Measured properties

Q: What density has been measured for CO2 (solid, solid cryogen)?
A: 1700 kg/m³.

Task: give the experimental result for HgO (Pnma, montroydite).
Answer: density 11080 kg/m³

Q: What density has been measured for NH4NO3 (Pnma, G0_10 orthorhombic, phase stable 32.1 to 84.2 C)?
A: 1660 kg/m³.

Task: give the experimental result for Co0.5128Al0.4850 (Pm-3m, polycrystal, B2).
Answer: density 6077 kg/m³